Measured properties

Researchers measured PbMg0.2233Nb0.4467Ti0.33O3 (film, constant strain, single-crystal film on SrTiO3/Si, along c) and found that its static permittivity is 1600.
When Gd2O3 (Ia-3, cubic anti-bixbyite) is measured, the static permittivity is 14.
When Si3N4 (microwave) is measured, the static permittivity is 7.
When Y2BaCu0.75Ni0.25O5 (ceramic, at 13.5 GHz) is measured, the static permittivity is 6.4.
Researchers measured GaN (hexagonal, neither constant stress nor constant strain, in the basal plane) and found that its static permittivity is 9.5.
Researchers measured Pb(Mg0.2633Nb0.5267Ti0.21)O3 and found that its static permittivity is 961.
When Bi3.96Ti2.9W0.1O12 (ceramic, MnO2 added, 298 K) is measured, the static permittivity is 145.
Researchers measured NaCl and found that its static permittivity is 5.85.
When SiO2 (trigonal, along c) is measured, the static permittivity is 4.6.
When Bi0.5Pb0.5Sm0.1Fe0.4Ti0.5O3 (ceramic, tetragonal perovskite, at 10 kHz, 298 K) is measured, the static permittivity is 517.33.
Researchers measured FeCO3 (siderite, at 75 cm wavelength, along c) and found that its static permittivity is 6.9.
Researchers measured RbCl (Fm-3m, NaCl structure, 75 K) and found that its static permittivity is 4.61.
When ZnTe (cubic, unclamped) is measured, the static permittivity is 10.
When GaAs (semi-insulating, microwave substrate) is measured, the static permittivity is 12.95.
When Bi4Ge3O12 (I-43d, eulytine) is measured, the static permittivity is 16.
When Bi4Ti3O12 (film, at 500 kHz, highly c-axis oriented) is measured, the static permittivity is 103.
Researchers measured SiO2 (quartz, X-cut, free, along a) and found that its static permittivity is 4.5.
Researchers measured I2 (50 kHz to 10 MHz, along b, 298 K) and found that its static permittivity is 3.
Researchers measured K0.47Na0.47Li0.05Ag0.01Nb0.95Ta0.05O3 (ceramic, perovskite, at 1 kHz, 298 K) and found that its static permittivity is 870.
Researchers measured Pb0.75Ca0.25Cr0.5Nb0.5O3 (ceramic, perovskite, at microwave frequencies) and found that its static permittivity is 48.
Researchers measured Bi2Zn0.6667Nb1.3333O7 (film, orthorhombic, polycrystalline film fired at 750 °C) and found that its static permittivity is 80.
Researchers measured CdS (for shear acoustic mode, 300 K) and found that its static permittivity is 9.02.
When SiO2 (amorphous, film, insulating oxide layer) is measured, the static permittivity is 3.94.
Researchers measured NaCl (at 100 kHz, 358 K) and found that its static permittivity is 5.98.